Values from experiment

Measurements on Ca3Mn4(OH)6(H2O)3(PO4)4 (C2/c, at 589 nm, robertsite, middle principal value) yield a refractive index of 1.8.

Measurements on KF (long-wavelength electronic limit n_inf, extrapolated) yield a refractive index of 1.4.

Measurements on CaCuSi4O10 (P4/ncc, at 589 nm, cuprorivaite, synthetic Vestorian Blue pigment, in the basal plane) yield a refractive index of 1.6.

Measurements on CaCO3 (R-3c, at 410 nm, calcite, in the basal plane, 291 K) yield a refractive index of 1.7.